Reported measurements

Al2O3 (corundum, average for natural mineral samples) by measurement -> density 4 g/cm³
ZrC by measurement -> density 6.7 g/cm³